Measured properties

## K0.95Li0.05Ta0.44Nb0.56O3 (heating run, unpoled)
Measured results
ferroelectric Curie temperature: 420 K